Reported measurements

Q: What reflectance has been measured for Au (film, at 800 nm, freshly evaporated mirror coating)?
A: 97.7 %.

Task: give the experimental result for Mg (film, at 491.6 nm).
Answer: reflectance 80.5 %

Task: give the experimental result for Au (film, at 10000 nm, freshly evaporated mirror coating).
Answer: reflectance 98.9 %

Q: What reflectance has been measured for Te (P3121, at 660 nm, trigonal, along c)?
A: 65 %.

Q: What reflectance has been measured for VS4 (C2/c, at 400 nm, patronite, R2, maximum of anisotropic section)?
A: 29.9 %.

Q: What reflectance has been measured for C (at 589 nm, graphite, maximum over orientations, anisotropic)?
A: 23.5 %.

Task: give the experimental result for Si (at 619.9 nm, derived from measured dielectric function).
Answer: reflectance 35.1 %

Task: give the experimental result for Se (at 10000 nm, crystalline).
Answer: reflectance 29.5 %

Task: give the experimental result for AuAgTe4 (P2/c, at 580 nm, sylvanite, in air, maximum reflectance Rg, greatest principal value).
Answer: reflectance 57.4 %

Task: give the experimental result for Hg3(CO3)(OH)(H2O)2 (Pbca, at 580 nm, peterbaylissite, R1, lower-reflectance polarisation).
Answer: reflectance 10.9 %

Task: give the experimental result for As2S3 (at 546 nm, orpiment, R1, minimum for polarised light, polished section).
Answer: reflectance 23.1 %

Q: What reflectance has been measured for InP (at 248 nm)?
A: 61 %.